Experimental results

In the laboratory, BaTiO3 (polycrystal, tetragonal, isotropic average from single-crystal data, 293 K) shows a shear modulus of 67 GPa.
In the laboratory, Ti0.745Al0.255 (P63/mmc, α2-Ti3Al (DO19), 300 K) shows a shear modulus of 56.2 GPa.
According to lab measurements, Si (along [110]) has a shear modulus of 61.7 GPa.
In the laboratory, Al69Zr25Fe6 (Pm-3m, L1_2, 298 K) shows a shear modulus of 68 GPa.
According to lab measurements, Fe has a shear modulus of 79.3 GPa.
According to lab measurements, Bi (polycrystal) has a shear modulus of 13.1 GPa.
In the laboratory, Ce (0 K) shows a shear modulus of 13.5 GPa.
In the laboratory, Al2O3 (R-3c, α-Al2O3, adiabatic, Hill average of single-crystal constants, 300 K) shows a shear modulus of 164.5 GPa.
According to lab measurements, Cd (polycrystal, hexagonal) has a shear modulus of 21.56 GPa.
According to lab measurements, GeO2 (amorphous, 77 K) has a shear modulus of 18.9 GPa.
In the laboratory, SiO2 (quartz, 298 K) shows a shear modulus of 44.6 GPa.
In the laboratory, Pd77.5Cu6Si16.5 (amorphous, 298 K) shows a shear modulus of 34.8 GPa.
In the laboratory, Pb (Fm-3m, fcc) shows a shear modulus of 5.39 GPa.
According to lab measurements, TiO2 has a shear modulus of 100 GPa.
In the laboratory, KAl2(AlSi3O10)(OH)2 (muscovite) shows a shear modulus of 31.5 GPa.
According to lab measurements, Al (along [111]) has a shear modulus of 24.5 GPa.
According to lab measurements, Mg2SiO4 (β, Hashin-Shtrikman average of single-crystal moduli, 298 K) has a shear modulus of 112 GPa.
In the laboratory, Ca shows a shear modulus of 8 GPa.
According to lab measurements, Al (torsion modulus, rod axis along given direction, along [111]) has a shear modulus of 24.52 GPa.
In the laboratory, HfC (Fm-3m, B1 NaCl, 298 K) shows a shear modulus of 195 GPa.
In the laboratory, Mg (close-packed hexagonal) shows a shear modulus of 16.7 GPa.
According to lab measurements, Ir has a shear modulus of 200 GPa.
According to lab measurements, GeO2 (amorphous) has a shear modulus of 18 GPa.
According to lab measurements, Mo has a shear modulus of 118 GPa.